Values from experiment

Researchers measured Ni (Fm-3m, fcc, calculated from lattice constant, 293 K) and found that its density is 8908 kg/m³.

Researchers measured Nb2O5 (Pna21, orthorhombic) and found that its density is 4870 kg/m³.

When VB2 (P6/mmm, AlB2 type) is measured, the density is 5070 kg/m³.

Researchers measured GaFeO3 (Pna21) and found that its density is 5330 kg/m³.

When Li2B4O7 is measured, the density is 2439 kg/m³.

When K (bcc, 293 K) is measured, the density is 855 kg/m³.

Researchers measured FeS2 (pyrite) and found that its density is 5010 kg/m³.

Researchers measured MgSiO3 (Pnma, perovskite, high-pressure phase, value at zero pressure, 290 K) and found that its density is 4107 kg/m³.

Researchers measured H2O (ice, 173 K) and found that its density is 928 kg/m³.

Researchers measured BaBr2 (297 K) and found that its density is 4781 kg/m³.

When TeO2 (tetragonal 422) is measured, the density is 5990 kg/m³.

Researchers measured InCl (298 K) and found that its density is 4180 kg/m³.